Experiments find that Sn (isotropic) has a longitudinal speed of sound of 3.3 km/s.
Experiment gives Hg2Cl2 (body-centered tetragonal, along [001], 298 K) a longitudinal speed of sound of 3.34 km/s.
Experiments find that ThO2 (Fm-3m, polycrystal, fluorite) has a longitudinal speed of sound of 5.68 km/s.
Experiments find that ZrSiO4 (metamict zircon, metamict, Hill average of single-crystal constants, 298 K) has a longitudinal speed of sound of 7.667 km/s.
Experiments find that PbMoO4 (I41/a, quasi-longitudinal mode polarized in (001) plane, 15 MHz, in the basal plane) has a longitudinal speed of sound of 4.3 km/s.
Experiment gives FeS2 (pyrite, mean value for mineral) a longitudinal speed of sound of 7.9 km/s.
Experiment gives SiO2 (amorphous, 298 K) a longitudinal speed of sound of 5.8 km/s.
Experiment gives C (graphite, in-plane LA branch, in the basal plane) a longitudinal speed of sound of 22.2 km/s.
Experiments find that NaCl (isotropic average from single-crystal constants, 750 K) has a longitudinal speed of sound of 4.11 km/s.
Experiments find that Tb has a longitudinal speed of sound of 2.9 km/s.
Experiments find that CaMgSi2O6 (C2/c, diopside) has a longitudinal speed of sound of 7.7 km/s.
Experiment gives MnF2 (P42/mnm, rutile, Hill average of single-crystal constants, 300 K) a longitudinal speed of sound of 5.779 km/s.
Experiments find that Fe2SiO4 (isotropic average, from elastic constants, 300 K) has a longitudinal speed of sound of 6.84 km/s.
Experiments find that SrSO4 (Pnma, celestine) has a longitudinal speed of sound of 5.28 km/s.
Experiments find that Pb (isotropic material) has a longitudinal speed of sound of 2.1 km/s.
Experiments find that LiIO3 (hexagonal, Hill average of measured adiabatic single-crystal elastic constants, 298 K) has a longitudinal speed of sound of 3.864 km/s.
Experiments find that La2CuO4 (orthorhombic, average derived from single-crystal elastic constants) has a longitudinal speed of sound of 5.05 km/s.
Experiment gives Pd (along [100], 293 K) a longitudinal speed of sound of 4.28 km/s.
Experiment gives Ba6Y2Al4O15 (ceramic) a longitudinal speed of sound of 5.504 km/s.
Experiment gives KF (Fm-3m, polycrystal, NaCl structure, derived from elastic constants and density, VRH average) a longitudinal speed of sound of 4.63 km/s.
Experiments find that W (isotropic average from single-crystal elastic constants, 80 K) has a longitudinal speed of sound of 5.249 km/s.
Experiment gives As2S3 (amorphous, 298 K) a longitudinal speed of sound of 2.6 km/s.
Experiment gives Al2SiO5 (sillimanite) a longitudinal speed of sound of 9.6 km/s.
Experiments find that Mg2SiO4 (forsterite, along [001]) has a longitudinal speed of sound of 8.544 km/s.